| formula | elastic constant C12 [GPa], measured |
|---|---|
| PbS (Fm-3m, galena, 298 K) | 24.4 |
| MnO (cubic, 298 K) | 120 |
| KF (Fm-3m, NaCl structure, adiabatic, 4.2 K) | 13.5 |
| PbS (galena, 298 K) | 38 |
| RbF (Fm-3m, NaCl type, 298 K) | 14 |
| MgAl2O4 (spinel, 500 K) | 163.7 |
| BeO (P63mc, wurtzite, 298 K) | 126.5 |
| Si (300 K) | 64 |